Values from experiment

Experiments find that PbS (rock salt, 300 K) has a refractive index of 4.1. Experiments find that Cs (film, at 404.6 nm) has a refractive index of 0.54. Experiments find that NaMg2CrSi3O10 (P-1, at 589 nm, krinovite, least principal value) has a refractive index of 1.712. Experiments find that GdF3 (at 589 nm, greatest principal value) has a refractive index of 1.601. Experiment gives Al2O3 (R-3c, at 589 nm, corundum, average over directions) a refractive index of 1.77. Experiment gives CaF2 (polycrystal, at 2000 nm) a refractive index of 1.4239. Experiments find that KAlSiO4 (at 589 nm, kalsilite, in the basal plane) has a refractive index of 1.542. Experiment gives AgCl (at 434 nm, 297 K) a refractive index of 2.134. Experiment gives Be3Al2Si6O18 (at 589 nm, beryl, synthetic emerald, greatest principal value) a refractive index of 1.565. Experiment gives CdS (film, near-IR) a refractive index of 2.3. Experiments find that Fe3(PO4)2(OH)2(H2O)4 (P21/c, at 589 nm, whitmoreite, middle principal value) has a refractive index of 1.725. Experiment gives Ca3SiO5 (at 589 nm, triclinic, greatest principal value, 298 K) a refractive index of 1.7172.